Researchers measured NH4Cl (powder, CsCl type, 300 K) and found that its unit cell is a = 3.876 Å.
When Al2O3 (χ, hexagonal) is measured, the unit cell is c = 13.44 Å.
When CoS (P63/mmc, NiAs type) is measured, the unit cell is a = 3.367 Å, c = 5.16 Å.
When Sr27W5N28 (cubic) is measured, the unit cell is a = 5.25 Å.
Researchers measured Fe (α, bcc, 298 K) and found that its unit cell is a = 2.866 Å.
Researchers measured CdO2 (cP12) and found that its unit cell is a = 5.31 Å.
When Nd5Fe2B6 (R-3m, 298 K) is measured, the unit cell is a = 5.464 Å.
When Sn2P2S6 (ferroelectric, Pn, 298 K) is measured, the unit cell is a = 9.375 Å, b = 7.488 Å, c = 6.513 Å.
Researchers measured NaCl (powder) and found that its unit cell is a = 5.644 Å.
When SrCoO3 (cubic perovskite) is measured, the unit cell is a = 3.855 Å.
When (SnS)1.15TaS2 (orthorhombic misfit layer, SnS sublattice of misfit compound) is measured, the unit cell is a = 5.739 Å.
Researchers measured Cd2La8Si6O26 (apatite) and found that its unit cell is a = 9.64 Å, c = 7.09 Å.
Researchers measured PrOF (Fm-3m, fluorite type) and found that its unit cell is a = 5.644 Å.
Researchers measured KAlSi3O8 (high sanidine, natural, Or91Ab6An3) and found that its unit cell is a = 8.564 Å, b = 13.03 Å, c = 7.175 Å.
Researchers measured Na0.987Li0.013V2O5 and found that its unit cell is a = 11.313 Å, b = 3.61 Å, c = 4.793 Å.
Researchers measured SiO2 (β phase, hexagonal) and found that its unit cell is a = 5.01 Å, c = 5.47 Å.
Researchers measured SrLaCrO4 (I4/mmm, K2NiF4 type) and found that its unit cell is a = 3.84 Å, c = 12.52 Å.
Researchers measured K2SiF6 (J1_1 (K2PtCl6 type)) and found that its unit cell is a = 8.19 Å.
Researchers measured PuC0.74 (Fm-3m, NaCl type, in equilibrium with Pu3C2) and found that its unit cell is a = 4.954 Å.
When NiAs (P63/mmc, B8) is measured, the unit cell is a = 3.617 Å, c = 5.038 Å.
Researchers measured AuF3 (hexagonal) and found that its unit cell is a = 5.149 Å, c = 16.26 Å.
When LiAlSi2O6(H2O) (bikitaite) is measured, the unit cell is a = 8.61 Å, b = 4.96 Å, c = 7.61 Å.
When KReO4 (I41/a, scheelite) is measured, the unit cell is a = 5.675 Å, c = 12.7 Å.
When Mn4Be3Si3O12S (helvite, approximate, natural mineral) is measured, the unit cell is a = 8.29 Å.
Researchers measured CoZn13 (ζ) and found that its unit cell is a = 13.306 Å, b = 7.535 Å, c = 4.992 Å.
When PaO (cubic) is measured, the unit cell is a = 4.961 Å.
Researchers measured U (orthorhombic, 298 K) and found that its unit cell is a = 2.857 Å, b = 5.877 Å, c = 4.955 Å.
When TiTe (NiAs type) is measured, the unit cell is a = 3.84 Å.
Researchers measured Li2VPO4F (monoclinic) and found that its unit cell is a = 7.226 Å, b = 7.945 Å, c = 7.308 Å.
Researchers measured Ti0.925Zr0.075O2 (P42/mnm, ceramic, rutile, 298 K) and found that its unit cell is a = 4.606 Å, c = 2.981 Å.
Researchers measured Ta2N (hexagonal) and found that its unit cell is a = 3.04 Å, c = 4.9 Å.
Researchers measured ZnO (film, epitaxial on c-plane sapphire with ZnO buffer) and found that its unit cell is c = 5.21 Å.